## SiC (α, n-type, for Al, along c, 2003 to 2323 K)
Measured results
activation energy of diffusion: 4.9 eV

## Si (for H)
Measured results
activation energy of diffusion: 0.48 eV

## MgO (for Ni, 1273 to 2123 K)
Measured results
activation energy of diffusion: 2.1 eV

## V (bcc, dilute solution, for O)
Measured results
activation energy of diffusion: 1.2576 eV

## PbSe (doped with 0.5 mol% Bi2Se3, for Pb)
Measured results
activation energy of diffusion: 1.61 eV

## ZrC0.96 (for Zr)
Measured results
activation energy of diffusion: 7.5 eV

## Ni0.58Al0.42 (β, for In, 1273 to 1673 K)
Measured results
activation energy of diffusion: 1.761 eV

## LiNbO3 (for Co)
Measured results
activation energy of diffusion: 1.34 eV

## Fe (bcc, activation enthalpy of Snoek relaxation, interstitial solute jumps, for C)
Measured results
activation energy of diffusion: 0.8 eV

## Si (for Al, along [111], 1353 to 1648 K)
Measured results
activation energy of diffusion: 3.47 eV

## InSb (for Au, 413 to 783 K)
Measured results
activation energy of diffusion: 0.32 eV

## LiTaO3 (effective, proton exchange in pyrophosphoric acid, for H, along c)
Measured results
activation energy of diffusion: 1.02 eV

## Ge (interstitial, for Cu, 623 to 1023 K)
Measured results
activation energy of diffusion: 0.33 eV

## Ge (low dopant concentration, for As)
Measured results
activation energy of diffusion: 2.51 eV

## KCl (above 400 C, neutron irradiated, for Ar)
Measured results
activation energy of diffusion: 0.38 eV

## SiO2 (amorphous, fused quartz, isotope 20Ne, for Ne, 713 to 1258 K)
Measured results
activation energy of diffusion: 0.49305 eV

## Si (self-diffusion, total of interstitial and vacancy contributions, for Si)
Measured results
activation energy of diffusion: 4.76 eV

## Fe (for Cu)
Measured results
activation energy of diffusion: 2.9 eV

## Si (for Bi, 1273 to 1473 K)
Measured results
activation energy of diffusion: 4.12 eV

## Ge (for Ga)
Measured results
activation energy of diffusion: 3.03 eV

## SiO2 (amorphous, film, arsenosilicate glass source, 0.8 mol %, Ar, for As)
Measured results
activation energy of diffusion: 4.9 eV

## Fe (dilute, paramagnetic range below 911 C, for Mn, 1033 to 1184 K)
Measured results
activation energy of diffusion: 2.2944 eV

## Re (hcp, for Re)
Measured results
activation energy of diffusion: 5.3 eV

## Si (negative-vacancy component, scales with n/ni, for As)
Measured results
activation energy of diffusion: 4.05 eV